Measured properties

| composition | unit cell, experimental |
|---|---|
| HoP (Fm-3m, NaCl type) | a = 5.626 Å |
| ScAlMgO4 (hexagonal) | a = 3.246 Å, c = 25.195 Å |
| ZnGa2S4 (298 K) | a = 5.274 Å, c = 10.44 Å |
| Na2Al2Si3O10(H2O)2 (I-42d, tetranatrolite) | a = 13.1 Å, c = 6.63 Å |
| Be3N2 (β, hexagonal) | a = 2.841 Å, c = 9.693 Å |
| Gd3Si3Al3O12N2 (P321, powder, U-phase, nominal composition, slightly variable) | a = 7.882 Å, c = 4.847 Å |
| Ti2CdC (P63/mmc) | a = 3.1 Å, c = 14.41 Å |
| Zr0.50Cu0.425Fe0.075 (Pm-3m, CsCl type, metastable, splat cooled) | a = 3.241 Å |
| SiC (P63mc, 6H, 300 K) | a = 3.081 Å, c = 15.17 Å |
| H2O (P41212, ice IX, data reduced to 1 atm, 110 K) | a = 6.73 Å, c = 6.83 Å |
| Mn(ClO4)2(H2O)6 (H4_11 type) | a = 15.73 Å, c = 5.31 Å |
| Mn0.25Hg0.75Te0.973 (F-43m, zincblende, Te-deficient, annealed in Hg vapour at 550 C) | a = 6.431 Å |
| Gd (P63/mmc, α, hcp) | a = 3.632 Å, c = 5.777 Å |
| TaO (Fm-3m, B1 (NaCl)) | a = 4.39 Å |
| Li | a = 3.46 Å |
| Mg3Nd (Fm-3m, β1, fcc, precipitate in Mg alloy) | a = 7.4 Å |
| U0.39Zr0.61Al2 (Fd-3m, MgCu2 type (C15)) | a = 7.59 Å |
| TlGdTe2 (R-3m, α-NaFeO2 type) | a = 4.49 Å, c = 24.23 Å |
| NaCeP2Se6 (NaCe[P2Se6] type, monoclinic) | a = 12.04 Å, b = 7.642 Å, c = 11.7 Å |
| Y6Co2Ga (Ho6Co2Ga type) | a = 9.43 Å, b = 9.498 Å, c = 9.917 Å |
| GdH3 (P63/mmc, Na3As type) | a = 3.75 Å, c = 6.69 Å |
| LaNi5 | a = 5.017 Å, c = 3.982 Å |
| ThN (Fm-3m, NaCl type, melted in 1.5 atm N2, purest sample, 298 K) | a = 5.159 Å |
| Cu3(CO3)2(OH)2 (azurite) | a = 5 Å, b = 5.85 Å, c = 10.35 Å |